According to lab measurements, Ti (P63/mmc, hexagonal (α), 293 K) has a density of 4.469 g/cm³. According to lab measurements, AgFe3(SO4)2(OH)6 (R3m, argentojarosite, natural mineral, slight K content) has a density of 3.66 g/cm³. According to lab measurements, SrCl2(H2O)2 (298 K) has a density of 2.6715 g/cm³. In the laboratory, Ag1.18Cu0.82S (mckinstryite, calculated from X-ray cell) shows a density of 6.57 g/cm³. In the laboratory, Ga (A11, 298 K) shows a density of 5.97 g/cm³. According to lab measurements, TiB2 (whisker) has a density of 4.5 g/cm³. In the laboratory, MgSiN2 (Pna21, powder, X-ray density) shows a density of 3.12 g/cm³. In the laboratory, MgFe2O4 (Fd-3m, magnesioferrite, X-ray density) shows a density of 4.51 g/cm³. In the laboratory, U (Cmcm, α) shows a density of 19.12 g/cm³. According to lab measurements, Nb (bcc, 293 K) has a density of 8.57 g/cm³. In the laboratory, FeOOH (powder, δ, calculated from X-ray cell) shows a density of 4.32 g/cm³. According to lab measurements, P (Hittorf's (violet, red form V)) has a density of 2.34 g/cm³. In the laboratory, Be3Al2Si6O18 (beryl, aquamarine) shows a density of 2.7 g/cm³. In the laboratory, SiO2 (α-tridymite) shows a density of 2.26 g/cm³. In the laboratory, Gd2Te3 (orthorhombic, 298 K) shows a density of 7.7 g/cm³. In the laboratory, MgF2 (Irtran 1) shows a density of 3.18 g/cm³. According to lab measurements, Ir (fcc, 293 K) has a density of 22.7 g/cm³. According to lab measurements, Pb6Bi2S9 (C2/m, aschamalmite, calculated from X-ray cell) has a density of 7.33 g/cm³. According to lab measurements, GdGaSe3 (orthorhombic) has a density of 6.95 g/cm³. In the laboratory, RbMnCl3(H2O)2 (Pcca, α) shows a density of 2.62 g/cm³. According to lab measurements, Cu2HgI4 (α, tetragonal) has a density of 6.116 g/cm³. In the laboratory, KMnF3 (perovskite) shows a density of 3.42 g/cm³. In the laboratory, CaBa(CO3)2 (alstonite, natural, contains 4.25 wt% SrO) shows a density of 3.707 g/cm³. According to lab measurements, Co3S4 (linnaeite) has a density of 4.85 g/cm³. In the laboratory, PbB2(SO4)4 (orthorhombic, 173 K) shows a density of 3.558 g/cm³. In the laboratory, CaTiSiO5 (sphene, 298 K) shows a density of 3.52 g/cm³. In the laboratory, Fe (293 K) shows a density of 7.869 g/cm³. According to lab measurements, SiC (ceramic, hot pressed) has a density of 3.22 g/cm³. In the laboratory, V (150 K) shows a density of 6.028 g/cm³. In the laboratory, Sn (solid at melting point, 505 K) shows a density of 7.18 g/cm³. In the laboratory, BeAl2O4 (chrysoberyl, from specific gravity) shows a density of 3.7 g/cm³. In the laboratory, BaSO4 (barite, 288 K) shows a density of 4.499 g/cm³.